According to lab measurements, GaAs (at 10600 nm, 293 K) has a refractive index of 3.28.

According to lab measurements, Y3Al5O12 (at 1064 nm, Nd-doped) has a refractive index of 1.82.

In the laboratory, Ca6Al2(CO3)3(OH)12(H2O)26 (at 589 nm, ettringite type (AFt), along c) shows a refractive index of 1.456.

According to lab measurements, Ge (at 413 nm, bulk sample) has a refractive index of 4.15.

In the laboratory, ZnO (P63mc, at 589 nm, wurtzite, higher of two principal indices) shows a refractive index of 2.029.

In the laboratory, SiO2 (at 1053 nm, α-quartz, along c) shows a refractive index of 1.543.

In the laboratory, NaI (at 660 nm) shows a refractive index of 1.76.

In the laboratory, GaN (hexagonal, at the band gap energy) shows a refractive index of 2.67.